| formula | melting point [°C], experimental |
|---|---|
| Rb2Cr5F17 (incongruent) | 1135 |
| Na2WO4 | 698 |
| BN (hexagonal, under nitrogen pressure) | 3000 |
| H2SeO4 (orthorhombic) | 60 |
| Cu3AsS4 | 655 |
| BrF5 (solid) | -60.6 |
| Sc2O3 | 2485 |
| SrBr0.6I1.4 (liquidus minimum of solid solution) | 470 |
| Nd2O3 | 2272 |
| Na2S | 1175 |
| PSBr3 (Pa-3) | 37 |
| Tl2O | 596 |